Experimental results

In the laboratory, Si0.98H0.02 (amorphous, film, a-Si:H, 2% H by SIMS, sputtered, optical transmission) shows an optical gap of 1.53 eV.
According to lab measurements, In2O3 (Ia-3, bixbyite) has an optical gap of 3.71 eV.
According to lab measurements, GaN0.04P0.72As0.24 (film, layer on GaP, lattice mismatch 0.22%, optical absorption) has an optical gap of 1.77 eV.
According to lab measurements, ZnO (film, 6.2e+19 carriers per cm³, n-type, Cl-doped, 4.5 at% Cl, Burstein-Moss shifted, optical spectroscopy) has an optical gap of 3.42 eV.
In the laboratory, TiO2 (film, anatase, undoped sol-gel film, diffuse reflectance spectroscopy) shows an optical gap of 3.3 eV.
According to lab measurements, ZnO (film, direct, E parallel to c, strained A-plane layer on sapphire grown at 650 C, polarized optical absorption, along c) has an optical gap of 3.35 eV.
According to lab measurements, Zn0.7Mg0.3O (P63mc, film, wurtzite, nominal composition, grown at 300 C, optical transmission, 298 K) has an optical gap of 3.42 eV.
In the laboratory, Cd0.98Ag0.02O (film, direct allowed Tauc fit, nominal Ag content, Tauc plot) shows an optical gap of 2.4 eV.
In the laboratory, (KNbO3)0.9(La2NiMnO6)0.1 (powder) shows an optical gap of 1.33 eV.
According to lab measurements, GaSb (approximate value, 298 K) has an optical gap of 0.7 eV.
According to lab measurements, ZnO (film, deposited at room temperature, annealed at 500 C, spectroscopic ellipsometry) has an optical gap of 3.24 eV.
According to lab measurements, Ti0.94Ta0.06O2 (film, film grown at 600 °C in 1e-5 Torr oxygen, x approximate) has an optical gap of 3.42 eV.
In the laboratory, CdCr2S4 (Fd-3m, spinel, optical measurements) shows an optical gap of 1.57 eV.
According to lab measurements, TiO2 (I41/amd, powder, anatase, undoped, from absorption edge at 385 nm, UV-vis diffuse reflectance) has an optical gap of 3.2 eV.
In the laboratory, La0.05Co0.05Na0.95Nb0.95O3 (Pbcm, powder, orthorhombic Pbcm, direct, nominal composition, UV-visible absorption) shows an optical gap of 2.65 eV.
In the laboratory, Mg0.05Zn0.95O (P63mc, film, wurtzite, c-axis oriented on amorphous substrate, UV-VIS spectroscopy) shows an optical gap of 3.43 eV.
In the laboratory, AgGaS2 (77 K) shows an optical gap of 2.73 eV.
According to lab measurements, CdSe0.45Te0.55 (P63mc, film, wurtzite, RF sputtered polycrystalline film on quartz glass, transmittance spectra) has an optical gap of 1.23 eV.
In the laboratory, TiO2 (film, anatase, Tauc plot, fibrous layer on Ti, diffuse reflectance) shows an optical gap of 3.2 eV.
In the laboratory, AlSb (absorption edge, optical absorption) shows an optical gap of 1.62 eV.
In the laboratory, C60 (fcc fullerite, optical absorption edge, approximate) shows an optical gap of 1.7 eV.
According to lab measurements, Mg0.56Zn0.44O (film, cubic, direct, on quartz substrate, transmission, 298 K) has an optical gap of 5.85 eV.
According to lab measurements, Cs2Cd3Te4 (undoped, allowed direct transition, optical absorption) has an optical gap of 2.45 eV.
In the laboratory, Al0.1Sn0.9O2 (P42/mnm, film, rutile, direct allowed, nominal 10% Al, sol-gel film, Tauc plot) shows an optical gap of 3.28 eV.